Reported measurements

- SiC (ceramic, α, sintered): Poisson's ratio (experimental) 0.14
- BeO (ceramic, sintered, specific gravity 2.90): Poisson's ratio (experimental) 0.26
- Al0.1CoCrFeNi (polycrystal, fcc, cold-rolled 50%, textured, along rolling direction): Poisson's ratio (experimental) 0.35
- Hf (hcp): Poisson's ratio (experimental) 0.26